Values from experiment

Experiment gives HfMo2 (Fd-3m, C15 Cu2Mg type) a unit cell of a = 7.56 Å.

Experiments find that Cu6As4S9 (sinnerite) has a unit cell of a = 9.06 Å, b = 9.83 Å, c = 9.08 Å.

Experiment gives GdHg3 (P63/mmc, Ni3Sn type) a unit cell of a = 6.591 Å, c = 4.889 Å.

Experiment gives Co (P63/mmc, α (hcp), 293 K) a unit cell of a = 2.508 Å, c = 4.07 Å.

Experiments find that CuCr2Te4 (Fd-3m, spinel, normal spinel) has a unit cell of a = 11.051 Å.

Experiments find that LaPdP (P63/mmc, Ni2In type) has a unit cell of a = 4.269 Å, c = 7.909 Å.

Experiment gives Rb4LiH3(SO4)4 (P41) a unit cell of a = 7.615 Å, c = 29.458 Å.

Experiment gives SmCo0.71Ge2 (CeNiSi2 type) a unit cell of a = 4.169 Å, b = 16.49 Å, c = 4.097 Å.

Experiment gives KNbO3 (perovskite) a unit cell of a = 4.007 Å.

Experiment gives Sr(Fe0.5Os0.5)O3 ((NH4)3FeF6 type) a unit cell of a = 7.85 Å.

Experiments find that YB2C (tetragonal) has a unit cell of c = 7.43 Å.

Experiments find that Co2ZrAl (Fm-3m, polycrystal, L21 Heusler) has a unit cell of a = 6.082 Å.

Experiment gives FeSe2 a unit cell of a = 4.801 Å, b = 5.778 Å, c = 3.587 Å.

Experiment gives AgBiS2 (high-temperature, 298 K) a unit cell of a = 5.648 Å.

Experiment gives Mo2B (I4/mcm, CuAl2 type) a unit cell of a = 5.547 Å, c = 4.74 Å.

Experiments find that UIn0.6Ni4.4 (F-43m, UNi5 type) has a unit cell of a = 6.849 Å.